formula	density (lab-measured) [g/cm³]
Ba3ZnTa2O9 (ceramic, perovskite, sintered ceramic, 1650 C, 2 h)	7.92
Na2Cu(CO3)2(H2O)3 (P21/c)	2.314
Ca7Mg(SiO4)4 (Pnn2, bredigite, calculated from cell and ideal formula)	3.32
Co(NH3)4(NO2)2NO3(H2O) (P212121, trans isomer, directly measured, not X-ray density)	1.865
SiO2 (alpha-quartz, theoretical full density)	2.65
Tl2O3 (amorphous, 294 K)	9.65
Pt0.663Ir0.337 (298 K)	21.87
Y3Al5O12 (Ia-3d, garnet, undoped)	4.56
InSbO4 (monoclinic)	6.89
CdO (amorphous, amorphous powder)	6.95
MoCl5 (monoclinic)	2.928
Pb2Bi2Te2S3 (saddlebackite, hexagonal, calculated from X-ray cell)	7.61